Experimental results

Experiment gives Cr2(SO4)3 (298 K) a formation enthalpy of -695.7 kcal/mol.
Experiments find that ZrCl3 (298 K) has a formation enthalpy of -171 kcal/mol.
Experiment gives NaNO3 a formation enthalpy of -111 kcal/mol.
Experiment gives NH4BO3(H2O) (298 K) a formation enthalpy of -270.8 kcal/mol.
Experiments find that SiO2 (β-quartz (low-temperature quartz), 298 K) has a formation enthalpy of -217.75 kcal/mol.
Experiment gives NiMoO4 (298 K) a formation enthalpy of -251.3 kcal/mol.
Experiment gives Cd (α) a formation enthalpy of -0.14 kcal/mol.
Experiment gives ZnO a formation enthalpy of -85.43 kcal/mol.
Experiment gives Mg3N2 (298 K) a formation enthalpy of -116 kcal/mol.
Experiments find that Hg(NCS)2 has a formation enthalpy of 48 kcal/mol.
Experiment gives UO2F2 (305 K) a formation enthalpy of -391.4 kcal/mol.
Experiment gives Li2SO4 (β) a formation enthalpy of -343.33 kcal/mol.
Experiments find that Nd2O3 (298 K) has a formation enthalpy of -432.1 kcal/mol.
Experiment gives (NH4)2CrO4 (298 K) a formation enthalpy of -282.6 kcal/mol.
Experiments find that YbS (298 K) has a formation enthalpy of -97.9 kcal/mol.
Experiment gives KBrO3 a formation enthalpy of -81.6 kcal/mol.
Experiments find that FeTiO3 (298 K) has a formation enthalpy of -295.55 kcal/mol.
Experiment gives Na2S3O6(H2O)3 (298 K) a formation enthalpy of -623 kcal/mol.
Experiment gives AsI3 (R-3, BiI3 type, 298 K) a formation enthalpy of -13.7 kcal/mol.
Experiment gives TiO2 (amorphous, 291 K) a formation enthalpy of -214.1 kcal/mol.
Experiment gives AgNO3 a formation enthalpy of -30.1 kcal/mol.
Experiments find that BeCl2(H2O)4 (298 K) has a formation enthalpy of -432.2 kcal/mol.
Experiment gives Ca10(OH)2(PO4)6 (hydroxyapatite) a formation enthalpy of -3211 kcal/mol.
Experiment gives KCN (298 K) a formation enthalpy of -26.9 kcal/mol.